Laboratory data

| compound | optical gap [eV], experimental |
|---|---|
| GaTe (film, linearly extrapolated to 0 K, optical absorption edge, 0 K) | 1.52 |
| GeH0.10 (amorphous, film, extrapolated gap, hydrogenated, sputtered at 570 K, optical absorption) | 0.99 |
| Ag2S (direct, bulk form) | 1.0 |
| Ba0.7Sr0.3TiO3 (film, direct, 8.8 nm mean grain size, on SiO2/Si, Tauc plot) | 4.2 |
| SnS (film, orthorhombic, direct, sulphurised at 300 C, optical absorption) | 1.7 |
| CdS (film, direct, air annealed, chemical bath pH 9, optical transmission) | 2.37 |
| AgBr (powder, indirect, UV-vis DRS Tauc plot) | 2.5 |
| Ga5Ge40Se55 (amorphous, film, as-evaporated film, 482 nm thick, transmission) | 2.02 |
| BaTiO3 (amorphous, film, direct allowed, as deposited, 200 nm thick, predominantly amorphous, transmittance Tauc plot) | 3.87 |
| Zn0.57Co0.43O (film, 90 nm thick film, Tauc plot) | 3.46 |
| Zn0.9Mg0.1O (film, sol-gel film) | 3.49 |
| GaP (0 K) | 2.4 |
| OsS2 (Pa-3, polycrystal, pyrite) | 2.0 |
| TiO2 (amorphous, film, indirect Tauc fit, spin-coated, annealed at 150 C, porous, Tauc plot) | 3.64 |
| Tb2O3 (optical) | 3.8 |
| ZnO (P63mc, film, wurtzite, undoped, direct, absorbance Tauc plot) | 3.25 |
| BiOI (tetragonal matlockite) | 1.77 |
| LaZnPO (direct allowed; weak absorption tail below 3 eV, assigned with bulk data and calculations, optical absorption) | 1.7 |
| ZnO (film, Al-doped, RF sputtered from ceramic target, lowest substrate temperature (100 C), Tauc plot) | 3.25 |
| As3Se2 (amorphous, film, unimplanted, optical absorption) | 1.85 |
| MoSe2 (monolayer, direct) | 1.55 |
| Si (amorphous, film, CVD at 650 C, Tauc plot) | 1.4 |
| Ba0.7Sr0.3TiO3 (film, direct allowed, lowest annealing temperature, on SiO2/Si, Tauc plot) | 4.2 |
| TiO2 (amorphous, film, indirect, anodic film grown below 3 V vs SCE, photoacoustic spectroscopy) | 2.6 |
| FeNbO4 (powder, monoclinic, diffuse reflectance) | 2.04 |
| BaTiO3 (film, sputtered polycrystalline, 35 nm grain size) | 3.53 |
| BiOI (powder, hierarchical microspheres assembled from nanoplates) | 1.77 |
| Gd2O3 | 5.3 |
| GaN (P63mc, wurtzite, optical absorption, 298 K) | 3.43 |
| P (phosphorene (black phosphorus), exciton PL peak, 4 layers thick, photoluminescence peak) | 0.84 |
| GaAs (amorphous, film, stoichiometric, annealed up to 280 C) | 1.17 |
| ZnO (film, Tauc-Lorentz gap, deposited at 100 °C, not annealed, spectroscopic ellipsometry) | 3.19 |